Ca9Y(VO4)7 (R3c, powder, whitlockite-type) was studied experimentally, and its unit cell equals a = 10.83 Å, c = 37.89 Å.
As measured, YBa2Cu3O7 (orthorhombic 123) is found to have a unit cell of c = 11.7 Å.
Al68Cu7Fe17Si8 (MI-type 1/1-1/1-1/1 approximant) was studied experimentally, and its unit cell equals a = 12.48 Å.
As measured, KAg4I5 (P4132) is found to have a unit cell of a = 11.16 Å.